Experimental results

composition, source, magnetic order
PrOs2, experimental, ferromagnetic